In2O3 (film, 6e+19 carriers per cm³, doped 1 at.% Zn, spray pyrolysis, annealed 450 C 1 h, Hall, 298 K) by measurement -> electron mobility 1.07 cm²/(V s)
Pb0.995Sn0.005Te0.997I0.003 (6.1e+19 carriers per cm³, cubic, n-type, Hall, 298 K) by measurement -> electron mobility 612 cm²/(V s)
InP (1.3e+16 carriers per cm³, undoped, n-type, LEC-grown, Hall) by measurement -> electron mobility 3439 cm²/(V s)
SrTiO3 (perovskite, 1200 K) by measurement -> electron mobility 0.2 cm²/(V s)